Experimental results

formula, source, magnetic order
AlFeO3, experimental, ferrimagnetic